Experimental results

compound	activation energy of ionic conduction (experimental) [eV]
La0.9Sr0.1Ga0.8Mg0.2O2.85 (ceramic, perovskite, total conductivity, one of two regimes either side of a bend near 600 C, for O)	0.68
PbBr2 (from sigma T fit, 333 to 413 K)	0.36
NaN3 (perpendicular to (100) plane, 403 to 503 K)	0.56
SrBi2Ta1.95W0.05O9 (ceramic, intrinsic region, for O, 573 to 973 K)	1.92
KH2AsO4 (doped with 0.01 mol% sulphate, extrinsic, for H)	0.6
La9YbSi6O27 (P63/m, ceramic, apatite, total conductivity, from Arrhenius plot of sigma T, for O)	0.98
Nd10(SiO4)6O3 (apatite, for O)	0.71
NH4I (powder, 273 to 403 K)	1.23
NaBr (763 to 843 K)	0.8
CdF2 (Na-doped, extrinsic, association region, for F)	0.679
Ba1.03Ce0.5Zr0.4Y0.1O3 (ceramic, grain interior, ZnO sintering aid added, oxygen-deficient, for H, 473 to 873 K)	0.52
Ag2Se (α, high-temperature phase, above 133 C, for Ag)	0.1
H3OClO4 (P21/c, monoclinic, low-temperature phase, below 249 K, for H)	0.37
KBr (Fm-3m, NaCl structure, 643 to 973 K)	1.87
PbI2 (483 to 543 K)	1.3
Na2CdCl4 (503 to 623 K)	0.86
Li3.05Nd3Te1.95Sb0.05O12 (Ia-3d, polycrystal, garnet, approximate, composition independent, for Li)	0.6
La0.29Li0.12NbO3 (perovskite-related, bulk (grain interior), approximate value, for Li)	0.3
LiZr2(PO4)3 (β', for Li, 423 to 573 K)	0.79
KCl (one of two parallel contributions, 843 to 1023 K)	1.66
Al2O3 (extrinsic, Mg-doped, mobility enthalpy, Al interstitials assumed carriers, for Al, in the basal plane)	4.39
Rb4Cu16I7Cl13 (P4132, α, approximate, for Cu)	0.1
AgI (Im-3m, α, approximate, for Ag)	0.09
Ce0.8Sm0.15Ca0.05O1.875 (ceramic, total conductivity, for O)	0.91
Li3.5Si0.5P0.5O4 (for Li)	0.49
Na2CuP1.5As0.5O7 (ceramic, 88% dense, from ln(sigma T), for Na, 533 to 653 K)	0.6
Sr8La2(PO4)4(SiO4)2F2 (ceramic, apatite, from Arrhenius plot of sigma*T, sintered 72-83% dense, for F)	0.87
LiF (from sigma*T fit, low-temperature region, 613 to 813 K)	0.7
Na1.25Al11O17.125 (P63/mmc, β-alumina, for Na, in the basal plane)	0.13
Pb(Zn0.333Nb0.667)0.5(Zr0.47Ti0.53)0.5O3 (ceramic, perovskite, high-temperature region, oxygen vacancy migration, annealed in nitrogen at 950 C, for O)	0.84
KCl (low-temperature range, includes association energy, undeformed or under 4% plastic deformation, 298 to 403 K)	1.23
Ca(N3)2 (powder, pressed powder, 353 to 383 K)	0.94